Measured properties

As measured, Pr2Ba4Cu7O15 (polycrystal, zero resistance; oxygen-deficient (O15-delta), vacuum-reduced 72 h) is found to have a superconducting temperature of 22 K.
TlBa2Ca3Cu4O10.5 was studied experimentally, and its superconducting temperature equals 122 K.